Experimental results

Experiments find that FeSiO3 (ferrosilite (orthorhombic pyroxene), 298 K) has an elastic constant C13 of 72 GPa.
Experiment gives Mn2SiO4 (400 K) an elastic constant C13 of 94 GPa.
Experiments find that LiIO3 (hexagonal, constant electric field, 298 K) has an elastic constant C13 of 9.2 GPa.
Experiment gives Zn (295 K) an elastic constant C13 of 53 GPa.
Experiment gives Sn (white tin, tetragonal, 288 K) an elastic constant C13 of 44 GPa.
Experiment gives Mg0.8Fe0.2SiO3 (orthorhombic pyroxene, 298 K) an elastic constant C13 of 61 GPa.
Experiment gives In (extrapolated to 0 K, normal state, 0 K) an elastic constant C13 of 45 GPa.
Experiments find that Hf (hexagonal, 298 K) has an elastic constant C13 of 66 GPa.